Ni50.6Mn28.0Ga21.5 | measured | Curie temperature 98 °C
(Fe2O3)0.532(MnO)0.293(ZnO)0.175 (ceramic, formula converted from weight percent oxides) | measured | Curie temperature 180 °C
Mn2Sn (approximate) | measured | Curie temperature 0 °C
Fe0.869S (P63/mmc, NiAs type, 53.5 at.% S) | measured | Curie temperature 325 °C
Fe (Im-3m, α, bcc) | measured | Curie temperature 766 °C
Y1.95Sm0.10Ca0.95Fe4.05Ge0.95O12 (Ia-3d, film, garnet, nominal composition, LPE film) | measured | Curie temperature 190 °C
Fe7S8 (4c monoclinic pyrrhotite) | measured | Curie temperature 315 °C
Fe0.532Ni0.468 | measured | Curie temperature 480 °C
Mn54Al45C1 (P4/mmm, τ, L1_0, melt-spun and annealed ribbon) | measured | Curie temperature 292 °C
Li0.4Zn0.2Fe2.4O4 (ceramic, nominal composition, fired at 975 C) | measured | Curie temperature 470 °C
Ni0.93Co0.02Mn0.05Fe1.95O4 (slightly oxygen-deficient (O4-δ)) | measured | Curie temperature 560 °C
Mn1.11Ga1.23Ge0.66 (P4/nmm, film, MnAlGe type) | measured | Curie temperature 250 °C